Laboratory data

As measured, BaFe12O19 (P63/mmc, magnetoplumbite (M-type)) is found to have a magnetic anisotropy constant of 0.35 MJ/m³. Co77Cr23 (P63/mmc, film, hcp, 100 nm thick film, 298 K) was studied experimentally, and its magnetic anisotropy constant equals 0.0609 MJ/m³. As measured, Fe0.35Ni0.65 (K1, 473 K) is found to have a magnetic anisotropy constant of 0.0012 MJ/m³. As measured, FeCo (disordered (quenched), approximate, 298 K) is found to have a magnetic anisotropy constant of -0.02 MJ/m³. SrFe12O19 (M-type hexagonal ferrite, flame-fusion crystal, SrO:Fe2O3 1:5.8, 4% Fe2+) was studied experimentally, and its magnetic anisotropy constant equals 0.34 MJ/m³. As measured, Gd26Fe74 (amorphous, film, uniaxial anisotropy constant Ku) is found to have a magnetic anisotropy constant of 0.025 MJ/m³. Ni50.3Mn28.5Ga21.2 (14M martensite, K_a of two constants, orthorhombic) was studied experimentally, and its magnetic anisotropy constant equals 0.178 MJ/m³. Zn0.16Fe2.84O4 (295 K) was studied experimentally, and its magnetic anisotropy constant equals -0.009 MJ/m³.